composition	standard entropy (experimental) [J/(mol K)]
AlCl3 (CrCl3 type, 298 K)	111
Dy (298 K)	75.59
HgO (red, orthorhombic, 298 K)	70.3
BiSe (298.15 K)	101.2
Ag2SO3 (298.15 K)	158.2
K2CO3 (298 K)	151
KCN (I, 298.15 K)	127.78
Ni0.80Se (298.15 K)	64.1
Ca3Al2(OH)12 (298 K)	422
NpO2 (298.15 K)	80.3
As2Se3 (rhomb, 298 K)	194.6
ZnSe (cubic, 298 K)	71.1
CaTiO3 (orthorhombic perovskite, 298 K)	93.64
NaFeO2 (298 K)	88.3
ZnCO3 (R-3c, smithsonite, 298 K)	81.19
TeI (α, 298.15 K)	108.7